{"formula": "La2O3 (298 K)", "source": "lab-measured", "standard entropy [J/(mol K)]": 128}
{"formula": "Tl (P63/mmc, hcp, 298 K)", "source": "lab-measured", "standard entropy [J/(mol K)]": 64}
{"formula": "NbC (298 K)", "source": "lab-measured", "standard entropy [J/(mol K)]": 38}
{"formula": "Na2O (298.15 K)", "source": "lab-measured", "standard entropy [J/(mol K)]": 73}
{"formula": "Ni (298 K)", "source": "lab-measured", "standard entropy [J/(mol K)]": 30}
{"formula": "Dy2O3 (α cubic)", "source": "lab-measured", "standard entropy [J/(mol K)]": 150}
{"formula": "ZrSiO4 (tetragonal)", "source": "lab-measured", "standard entropy [J/(mol K)]": 85}
{"formula": "Hg2Cl2 (calomel, 298 K)", "source": "lab-measured", "standard entropy [J/(mol K)]": 192}